Q: What elastic constant C44 has been measured for KCl (adiabatic, 4 K)?
A: 6.6 GPa.

Task: give the experimental result for SrMoO4.
Answer: elastic constant C44 34.99 GPa

Task: give the experimental result for SiO2 (α-quartz, isothermal, constant electric field, 298 K).
Answer: elastic constant C44 58.2 GPa

Task: give the experimental result for NH4H2PO4 (273 K).
Answer: elastic constant C44 8.8 GPa

Q: What elastic constant C44 has been measured for Th (280 K)?
A: 48.2 GPa.

Q: What elastic constant C44 has been measured for Mo (Im-3m, bcc, 300 K)?
A: 109.5 GPa.

Task: give the experimental result for LiGaO2.
Answer: elastic constant C44 57.1 GPa

Q: What elastic constant C44 has been measured for Ag (Fm-3m, fcc, 298 K)?
A: 45.4 GPa.